## GdB6O9(OH)3 (R3c)
Measured results
unit cell: a = 8.408 Å, c = 20.743 Å

## BiCuSeO (P4/nmm, tetragonal layered)
Measured results
unit cell: a = 3.926 Å, c = 8.925 Å

## AlBr3 (AlBr3 type, monoclinic)
Measured results
unit cell: b = 7.09 Å

## W2C (P63/mmc, L'3 type, hexagonal)
Measured results
unit cell: a = 2.98 Å, c = 4.71 Å